Experimental results

- Ag2O: band gap (lab-measured) 1.4 eV